composition	unit cell (measured)
ZnIn2Se4 (tetragonal)	c = 11.4 Å